Reported measurements

InSbS3 (incongruent) by measurement -> melting point 630 °C
RbI by measurement -> melting point 644 °C
Cs2CoCl4 by measurement -> melting point 597 °C
KClO4 by measurement -> melting point 580 °C